Reported measurements

| formula | resistivity [μΩ cm], experimental |
|---|---|
| Mo (400 K) | 7.6 |
| Ta2Si (I4/mcm, C16) | 124 |
| Fe40Ni38Mo4B17Si (amorphous, melt-spun ribbon) | 158 |
| Sn (grey, 273 K) | 330 |